Reported measurements

compound, source, saturation magnetisation [T]
"(MnO)57(Fe2O3)43 (nominal oxide composition, 300 K)", experimental, 0.245
Sm2Fe17N3 (300 K), experimental, 1.5
"Gd18Fe70Ni12 (amorphous, film, measured at 18 kG, near compensation, 4.2 K)", experimental, 0.09
"MgFe2O4 (Fd-3m, spinel)", experimental, 0.14
"Mn2Ru0.83Ga (film, L2_1, sputtered film on MgO (001), 300 K)", experimental, 0.0716
"Fe0.9O (film, low temperature, anomalous ferromagnetic-like off-stoichiometric sputtered film, antiferromagnetic in bulk)", experimental, 0.276
"Fe3O4 (ceramic, 298 K)", experimental, 0.61
Fe (α), experimental, 2.16
"Fe3N (film, 30 nm top layer of tunnel junction, 280 K)", experimental, 1.01
EuO (0 K), experimental, 2.4
"Fe (Im-3m, α, bcc)", experimental, 2.2
Fe0.513Co0.487 (50 wt% Co permendur), experimental, 2.45
"Fe5Co70Si15B10 (amorphous, saturation induction)", experimental, 0.84
"Cu0.4Mn0.6Fe2O4 (ceramic, spinel)", experimental, 0.29
LuFeO3 (orthorhombically distorted perovskite), experimental, 0.0119
"SrFe12O19 (P63/mmc, magnetoplumbite (M-type), 298 K)", experimental, 0.465